Reported measurements

Q: What melting point has been measured for Al2O3 (α (sapphire))?
A: 2030 °C.

Task: give the experimental result for PbTe (congruent).
Answer: melting point 924 °C

Task: give the experimental result for CaMgSi2O6 (diopside, incongruent, at 1 atm).
Answer: melting point 1390 °C

Q: What melting point has been measured for HgAlI5?
A: 157 °C.

Task: give the experimental result for FeSb2 (incongruent).
Answer: melting point 728 °C

Task: give the experimental result for Ag4Sn (Mg type (hP2), incongruent).
Answer: melting point 724 °C

Q: What melting point has been measured for Re5Si3?
A: 1960 °C.

Q: What melting point has been measured for Ni?
A: 1450 °C.

Task: give the experimental result for BeO.
Answer: melting point 2500 °C

Q: What melting point has been measured for SrTe (Fm-3m, rock-salt)?
A: 1490 °C.

Task: give the experimental result for Cu2MnGeS4 (reported as congruent).
Answer: melting point 994 °C

Task: give the experimental result for KPO3 (potassium hexametaphosphate).
Answer: melting point 810 °C

Q: What melting point has been measured for ScN?
A: 2650 °C.

Q: What melting point has been measured for USi?
A: 1600 °C.

Q: What melting point has been measured for Ag?
A: 954 °C.

Q: What melting point has been measured for WO3 (distorted ReO3 type)?
A: 1470 °C.